Reported measurements

formula, source, transition pressure [GPa]
"Bi (second of three transitions, from a high-pressure phase, 298 K)", experimental, 2.7
"Gd (P63/mmc, hcp, to Sm-type structure)", experimental, 1.5
"BiNiO3 (approximate, to metallic single-valence Bi(IV) state)", experimental, 4
"Nd (kink in shock Hugoniot, second-order electronic transition, not structural, shock-heated)", experimental, 61
"MgSiO3 (perovskite, to post-perovskite (CaIrO3-type), 2400 K)", experimental, 113
"ZrSiO4 (I41/a, scheelite, decomposition to cotunnite-type ZrO2 + stishovite SiO2, 2073 K)", experimental, 23
NaCl (298 K), experimental, 30
"KSCN (between modifications I and II, 447 K)", experimental, 0.2
"RuO2 (P42/mnm, rutile, to CaCl2 type, second order)", experimental, 12
"AlPO4 (first high-pressure phase (six-coordinated Al), to second high-pressure phase with six-coordinated P; approximate onset)", experimental, 47
"SiO2 (Pnnm, CaCl2-type, to alpha-PbO2-type structure, 2400 K)", experimental, 121
"ZnTe (F-43m, zincblende, to cinnabar-like structure, approximate)", experimental, 9
"Yb (to cI2 (W type), 298 K)", experimental, 3.5
"RuO2 (P42/mnm, rutile, to CaCl2 structure)", experimental, 12
"FeO (Fm-3m, B1, to rhombohedral phase, non-hydrostatic compression, 298 K)", experimental, 16
"CdGa2Se4 (defect chalcopyrite, to disordered rock-salt structure)", experimental, 21
"KI (high-pressure phase, back to low-pressure phase, on decompression, hydrostatic)", experimental, 1.7